Measured properties

According to lab measurements, Co0.779Cr0.221 (extrapolated to 0 K from magnetisation) has a saturation moment per atom of 0.24 μB. According to lab measurements, CuCr2O4 (spinel) has a saturation moment per atom of 0.073 μB.